TiO (298 K) by measurement -> standard entropy 8.31 cal/(mol K)
La (300 K) by measurement -> standard entropy 13.64 cal/(mol K)
NaF (villiaumite, 298.15 K) by measurement -> standard entropy 12.26 cal/(mol K)
TeO2 (298 K) by measurement -> standard entropy 17.7 cal/(mol K)